Measured properties

[measured] FeCr2O4 (298 K): formation enthalpy = -338.09 kcal/mol